Values from experiment

Experiment gives Sn (α) a zone-centre TO phonon of 24.8 meV. Experiment gives AlN (P63mc, wurtzite, 300 K) a zone-centre TO phonon of 82.5 meV. Experiments find that BN (F-43m, zincblende) has a zone-centre TO phonon of 130.9 meV. Experiment gives InSb (300 K) a zone-centre TO phonon of 22.6 meV. Experiments find that InP (Fe-doped, coupled phonon of deep-centre emission, uncertainty 2 meV, 4.2 K) has a zone-centre TO phonon of 38 meV. Experiment gives Ga0.62Al0.38As (GaAs-like mode, 300 K) a zone-centre TO phonon of 32.49 meV. Experiment gives GaN a zone-centre TO phonon of 68.3 meV. Experiment gives CdSe (300 K) a zone-centre TO phonon of 20.6 meV. Experiments find that GaP (300 K) has a zone-centre TO phonon of 45.6 meV. Experiment gives InAs (F-43m, zincblende) a zone-centre TO phonon of 27 meV. Experiments find that ZnO has a zone-centre TO phonon of 51 meV. Experiments find that ZnO (P63mc, wurtzite) has a zone-centre TO phonon of 51 meV.